Al67Zr25Fe8 (Pm-3m, L1_2) by measurement -> shear modulus 68 GPa
CsCdBr3 (P63/mmc, hexagonal, G44 = G55 component) by measurement -> shear modulus 4.5 GPa
Ag (polycrystal) by measurement -> shear modulus 26.46 GPa
Mg (P63/mmc, hcp, 298 K) by measurement -> shear modulus 18 GPa
Al2O3 (ceramic, 99.9% alumina, transparent grade) by measurement -> shear modulus 162 GPa
Mg0.8Fe0.2SiO3 (orthorhombic pyroxene, isotropic average, 298 K) by measurement -> shear modulus 75.2 GPa
VC0.87 (used for 600 C calculation) by measurement -> shear modulus 160 GPa
Sb by measurement -> shear modulus 20.6 GPa
Pd by measurement -> shear modulus 52.48 GPa
Sc (low reliability, 296 K) by measurement -> shear modulus 28.8 GPa
Mg2SiO4 (Pnma, forsterite) by measurement -> shear modulus 80.5 GPa
CaF2 (polycrystal, cubic, polycrystal average from single-crystal data, 293 K) by measurement -> shear modulus 42 GPa
KCl0.923Br0.077 (Fm-3m, rock salt, Hill average of single-crystal elastic constants, 298 K) by measurement -> shear modulus 9.23 GPa
SiO2 (quartz) by measurement -> shear modulus 45 GPa
Au (treated as isotropic solid) by measurement -> shear modulus 31 GPa
B6O by measurement -> shear modulus 204 GPa